compound	density (lab-measured) [g/cm³]
(MgCO3)4Mg(OH)2(H2O)4 (hydromagnesite, calculated from X-ray cell)	2.254
SiO2 (cristobalite, specific gravity of mineral)	2.3
K2S2O3(H2O)0.333 (monoclinic)	2.23
BeO (293 K)	2.9
KGaSnSe4 (γ, cubic, calculated from X-ray cell)	4.347
Ag6HgGeSe6 (γ, orthorhombic)	7.192
NH4Co(NH3)2(NO2)4	1.97
LiAlSi2O6 (high spodumene, orthorhombic, 293 K)	2.44
YbCl2 (Pbca, SrI2 type, 298 K)	5.272
BeCl2 (printed as specific gravity)	1.9
Fe2O3 (R-3c, hematite, 298 K)	5.254
NiAsS (P213, gersdorffite, average for mineral)	5.9
Cs2CrO4	4.24
ZnS (cubic, 298 K)	4.088
Cu10.4Hg1.6Sb4S12 (I-43m, schwatzite (mercurian tetrahedrite), X-ray density)	5.39
Be (P63/mmc, hcp, 273 K)	1.87
Cd2P2Se6 (rhombohedral, experimental)	5.03
AgTbSe2 (tetragonal, AgYbS2 type)	7.17
AlAsO4(H2O)2 (mansfieldite, mineral sample)	3.031
KBr (373 K)	2.734
InAs (379 K)	5.575
HgCl2(HgO)3 (yellow hexagonal)	7.93
(MgO)1(Al2O3)1.74 (spinel, 81.5 wt% Al2O3)	3.604
TaB2 (hexagonal)	12.58